Laboratory data

Researchers measured Fe3Pt (Pm-3m, L1_2 (Cu3Au type), ordered) and found that its Curie temperature is 470 K.
Researchers measured Fe7S8 (C2/c, monoclinic pyrrhotite) and found that its Curie temperature is 598 K.